## HfN
Experimental results
density: 13.8 g/cm³

## H2O (C2/c, ice V, 98 K)
Experimental results
density: 1.231 g/cm³

## Al (polycrystal, specific gravity, >99% purity, 298 K)
Experimental results
density: 2.7 g/cm³

## CaMgPO4F (C2/c, isokite)
Experimental results
density: 3.27 g/cm³

## SiO2 (amorphous, film, ion beam sputtered, Spector with GC parameters)
Experimental results
density: 2.33 g/cm³

## ZnS (sphalerite)
Experimental results
density: 4.09 g/cm³

## AsS (P21/c, pararealgar, measured specific gravity)
Experimental results
density: 3.52 g/cm³

## CsCl
Experimental results
density: 4 g/cm³

## Bi0.95La0.05FeO3 (ceramic, X-ray density, nominal composition, minor impurity phases present)
Experimental results
density: 8.28 g/cm³

## Sb2S3 (printed as specific gravity, 293 K)
Experimental results
density: 4.6 g/cm³

## FeS2 (marcasite, specific gravity of mineral)
Experimental results
density: 4.9 g/cm³

## CuS (P63/mmc, covellite, specific gravity)
Experimental results
density: 4.7 g/cm³

## Ca6(H2O)6Mn9O6(PO4)9(H2O)3 (Cc, robertsite)
Experimental results
density: 3.17 g/cm³

## Mg2Al4Si5O18 (P6/mcc, hexagonal, dimorph of cordierite, synthetic)
Experimental results
density: 2.512 g/cm³

## LiCl (Fm-3m, rock salt, X-ray density, 300 K)
Experimental results
density: 2.074 g/cm³

## LiMnPO4 (Pnma, lithiophyllite)
Experimental results
density: 3.542 g/cm³

## Ni(NH3)6I2
Experimental results
density: 2.1 g/cm³

## LiNaZrSi6O15 (zektzerite, natural crystal with some Ti and Hf)
Experimental results
density: 2.79 g/cm³

## SrCO3 (orthorhombic)
Experimental results
density: 3.785 g/cm³

## BaB2O4 (R3c, β)
Experimental results
density: 3.85 g/cm³

## ThCl4 (I41/amd, tetragonal)
Experimental results
density: 4.59 g/cm³

## Cu2FeGeS4 (tetragonal)
Experimental results
density: 4.26 g/cm³

## Ta3B4 (Immm, D7b)
Experimental results
density: 13.69 g/cm³

## Hg(CN)2 (I-42d)
Experimental results
density: 3.996 g/cm³

## SrAl3(PO4)(SO4)(OH)6 (R-3m, svanbergite, X-ray density)
Experimental results
density: 3.29 g/cm³

## Al2SiO5 (P-1, kyanite, approximate)
Experimental results
density: 3.5 g/cm³

## CaAl2Si4O12(H2O)6 (chabasite)
Experimental results
density: 2.1 g/cm³

## UB2
Experimental results
density: 12.73 g/cm³

## NbN0.927 (cubic, 48.1 at.% N, 300 K)
Experimental results
density: 8.3 g/cm³

## ZnS (F-43m, sphalerite, specific gravity, natural mineral)
Experimental results
density: 4.05 g/cm³

## NaClO3 (given as specific gravity)
Experimental results
density: 2.5 g/cm³

## Ga2Sn2S5 (orthorhombic, calculated from X-ray cell)
Experimental results
density: 4.23 g/cm³